{"formula": "YPtAl (Pnma, TiNiSi type, Y 3d5/2, for Y)", "source": "experimental", "core-level binding energy [eV]": 156.6}
{"formula": "CdO (oxygen core-level peak, standard value, for O)", "source": "experimental", "core-level binding energy [eV]": 529.2}
{"formula": "MgO (1s, referenced to adventitious C 1s at 284.9 eV, for O)", "source": "experimental", "core-level binding energy [eV]": 531.2}
{"formula": "SrF2 (powder, 3d5/2, Ce,Eu-doped nanophosphor, for Sr)", "source": "experimental", "core-level binding energy [eV]": 133.5}
{"formula": "W (4p1/2, for W)", "source": "experimental", "core-level binding energy [eV]": 490.4}
{"formula": "KTaO3 (4d5/2, for Ta)", "source": "experimental", "core-level binding energy [eV]": 230}
{"formula": "Pd (4p, for Pd)", "source": "experimental", "core-level binding energy [eV]": 51}
{"formula": "Lu (3d5/2, for Lu)", "source": "experimental", "core-level binding energy [eV]": 1589}
{"formula": "Si0.5Ge0.5 (2p, for Si, 298 K)", "source": "experimental", "core-level binding energy [eV]": 99.6}
{"formula": "LiAlSi2O6 (spodumene, 2p, approximate peak position, for Al)", "source": "experimental", "core-level binding energy [eV]": 74.7}
{"formula": "Zn (3p3/2, apparently relative to vacuum level, for Zn)", "source": "experimental", "core-level binding energy [eV]": 93}
{"formula": "Pb0.9Sn0.1Ti0.95Mn0.05O3 (ceramic, perovskite, 3d5/2, nominal composition, for Sn)", "source": "experimental", "core-level binding energy [eV]": 486.2}
{"formula": "NaI (3d3/2, relative to conduction band bottom, for I)", "source": "experimental", "core-level binding energy [eV]": 631.9}
{"formula": "Cr2O3 (1s, referenced to adventitious C 1s = 284.6 eV, for O)", "source": "experimental", "core-level binding energy [eV]": 529.9}
{"formula": "Zn0.9Co0.1O (film, Zn 2p3/2, nominal composition, sputtered at 60 W, C 1s at 285 eV, for Zn)", "source": "experimental", "core-level binding energy [eV]": 1022.2}
{"formula": "Tm (5s, for Tm)", "source": "experimental", "core-level binding energy [eV]": 54.7}
{"formula": "V (3p3/2, for V)", "source": "experimental", "core-level binding energy [eV]": 37.2}
{"formula": "Ni30Au70 (4d5/2, for Au)", "source": "experimental", "core-level binding energy [eV]": 334.8}
{"formula": "SnO2 (P42/mnm, film, rutile, 3d3/2, hydrothermal nanosheet film, for Sn)", "source": "experimental", "core-level binding energy [eV]": 495.56}
{"formula": "Ba7Nb3.8Mo1.2O20.1 (P-3m1, 7H polytype, 3d3/2, hydrated sample, for Mo, 298 K)", "source": "experimental", "core-level binding energy [eV]": 236.5}
{"formula": "C (graphite, C 1s, for C)", "source": "experimental", "core-level binding energy [eV]": 284.7}
{"formula": "Fe0.89S (pyrrhotite, 2p3/2, for Fe)", "source": "experimental", "core-level binding energy [eV]": 708}
{"formula": "CsI (3p1/2, for Cs)", "source": "experimental", "core-level binding energy [eV]": 1065}
{"formula": "Sm (O2,3, for Sm)", "source": "experimental", "core-level binding energy [eV]": 22}
{"formula": "YPt5Al2 (anti-ZrNi2Al5 type, Pt 4f7/2, for Pt)", "source": "experimental", "core-level binding energy [eV]": 70.9}
{"formula": "Pd (3s, for Pd)", "source": "experimental", "core-level binding energy [eV]": 672}
{"formula": "SiO2 (2p3/2, for Si)", "source": "experimental", "core-level binding energy [eV]": 103.3}
{"formula": "(ZrO2)92(Y2O3)7.8(Tb4O7)0.2 (Fm-3m, cubic (c-ZrO2), 3d3/2, annealed at 1500 C in H2/Ar, for Tb)", "source": "experimental", "core-level binding energy [eV]": 1276.8}
{"formula": "In (4d5/2, for In)", "source": "experimental", "core-level binding energy [eV]": 16.8}
{"formula": "Mo (L2 (2p1/2), for Mo)", "source": "experimental", "core-level binding energy [eV]": 2625.1}
{"formula": "Sm (3p1/2, for Sm)", "source": "experimental", "core-level binding energy [eV]": 1541}
{"formula": "WO3 (1s, C 1s set at 284.9 eV, for O)", "source": "experimental", "core-level binding energy [eV]": 530.4}